Values from experiment

compound	thermal conductivity (measured) [W/(m K)]
Ge (1200 K)	17.5
CrB2 (zero porosity, 293 K)	22.3
Y2O3 (ceramic, colourless, 99% pure, oxidising atmosphere, 0.5-4% porosity, 773 K)	4.1
Si3N4 (ceramic, hot-pressed 1800 °C, parallel to pressing direction, 3.5 wt% Y2O3 additive, 298 K)	78
Sn (273 to 373 K)	62.8
Al (99.999% pure, annealed, 10 K)	3550
Al (99% purity, 373 K)	217
Ag (99.99% pure, 103 K)	449
Al2O3 (ceramic, density 3.8 g/cm3, approximate, 373 K)	30
UO2 (1273 K)	3.05
CuFeS2 (I-42d, chalcopyrite, 298 K)	8.5
CdS (298 K)	15.91
BeO (ceramic, 373 K)	157
SiO2 (crystalline, 293 K)	7.1
Fe (solid)	78.2
CeO2 (nonporous, 1500 K)	2.96
Co3Si (293 K)	13
Ca3Co4O9 (polycrystal, undoped, approximate, 300 K)	2
Te (trigonal, along c, 273 K)	3.6
AlN (ceramic, 98% AlN, 298 to 573 K)	180
SiO2 (low quartz, orientation average, 298 K)	7.5
Si0.75Ge0.25 (amorphous, film, cross-plane, sputtered film, 298 K)	0.76
Pb (solid at the melting point)	30
BeO (ceramic, refractory ceramic, 873 K)	41.84
Ge (298.2 K)	60.2
Y3Al5O12 (garnet, Yb-doped laser crystal)	11.2
Co (hcp, 298 K)	90
BeO (ceramic, hot pressed, bulk density 2.97 g/cm3, 366 K)	180
GdAlO3 (ceramic, 1073 K)	3.38
Mo (1200 K)	108
In0.914Pb0.086 (approximate; composition converted from weight percent, 77 K)	24
Bi (rhombohedral)	8.37